Laboratory data

| composition | elastic constant C11 [GPa], lab-measured |
|---|---|
| P (black phosphorus, axis 1 armchair) | 55.1 |
| V (Im-3m, bcc, 300 K) | 230.98 |
| NaCl (Fm-3m, NaCl type, 298 K) | 49.3 |
| Na2Al2Si3O10(H2O)2 (natrolite) | 71.6 |